Rh3La7 is a metal (Eg = 0 eV).

The accepted value for the band gap of ZnRh2O4 is about 2.2 eV.